Table 5. Gap of some solids
Material	Eg (eV)
In₄Te₃	0.48
In(PO₃)₃	5.6